According to lab measurements, Ni25Co75 (fcc) has a Curie temperature of 1255 K.
In the laboratory, La0.75Ca0.08Sr0.17Mn0.9Ga0.1O3 shows a Curie temperature of 241 K.
According to lab measurements, Ni52.2Mn34.3In13.5 (polycrystal, austenite, melt-spun ribbon, austenite phase) has a Curie temperature of 285 K.
According to lab measurements, Co1.8Fe0.4Ti0.8O4 (spinel) has a Curie temperature of 200 K.